Values from experiment

composition, source, unit cell
PtZn (tP4), lab-measured, a = 4.04 Å
"Mg2Zn3 (gamma = 138 deg, precipitate in overaged Mg-Zn alloy)", lab-measured, "a = 17.24 Å, b = 14.45 Å, c = 5.2 Å"
"Ru (graphical extrapolation from 303 K, 293 K)", lab-measured, "a = 2.704 Å, c = 4.279 Å"
"SrHg2 (P6/mmm, AlB2 type)", lab-measured, "a = 4.929 Å, c = 3.869 Å"